Values from experiment

composition	linear thermal expansion coefficient (measured) [10⁻⁶/K]
BeO (ceramic, 99.5% BeO)	7.8
C (graphite, 273 to 373 K)	2.5
Al6Si2O13 (Pbam, mullite, 293 to 1673 K)	4.5
P (white, 273 to 373 K)	125
AlCu (body-centred orthorhombic)	11.9
Y3Al5O12 (garnet, 100 K)	2
AlN (P63mc, ceramic, wurtzite, 298 to 1273 K)	5.6
CeB6 (Pm-3m, D2_1, 298 K)	6.8
C (Fd-3m, film, diamond, CVD polycrystalline, typical value)	1.02
MgZr4(PO4)6 (NZP type, along a, 298 to 773 K)	0.42
SiC (α (hexagonal), 298 to 1773 K)	5.48
TiC (cubic)	6.52